{"formula": "ZrZn2", "source": "experimental", "Curie temperature [K]": 27}
{"formula": "CoS2", "source": "experimental", "Curie temperature [K]": 120.5}
{"formula": "Ni0.95W0.05 (cubic)", "source": "experimental", "Curie temperature [K]": 334}
{"formula": "CoFe", "source": "experimental", "Curie temperature [K]": 1256}
{"formula": "Fe3C (cohenite)", "source": "experimental", "Curie temperature [K]": 483}
{"formula": "Tm (P63/mmc, hcp, to structure of 4 layers up, 3 down)", "source": "experimental", "Curie temperature [K]": 32}
{"formula": "Ga0.94Mn0.06As (F-43m, film, zincblende, p-type, 70 nm epitaxial film on GaAs (001), grown at 270 °C)", "source": "experimental", "Curie temperature [K]": 70}
{"formula": "TmTiO3 (perovskite)", "source": "experimental", "Curie temperature [K]": 68}